C (powder, graphite, isosteric, zero coverage, graphitized carbon black (Carbopack C), for C5H12) by measurement -> heat of adsorption 42 kJ/mol
Pt (initial heat, low coverage, for C2H4, 300 K) by measurement -> heat of adsorption 148 kJ/mol
Pt ((111) face, initial heat, dissociative adsorption, approximate, for O2) by measurement -> heat of adsorption 250 kJ/mol
Ni ((100) face, ordered terrace, coverage about 0.2 to 0.49, for N2) by measurement -> heat of adsorption 38 kJ/mol